{"formula": "TiO2 (P42/mnm, rutile, Eu LO mode, 4 K)", "source": "measured", "highest zone-centre phonon [THz]": 25.24}
{"formula": "Bi (R-3m, A7, A1g mode)", "source": "measured", "highest zone-centre phonon [THz]": 2.9}